{"formula": "Nd3Fe20.8Co6V2.2 (Nd3(Fe,Ti)29 type)", "source": "lab-measured", "unit cell": "a = 10.556 Å, b = 8.539 Å, c = 9.707 Å"}
{"formula": "NdFe0.5V0.5O3 (GdFeO3 type, Pbnm setting)", "source": "lab-measured", "unit cell": "a = 5.45 Å, b = 5.568 Å, c = 7.752 Å"}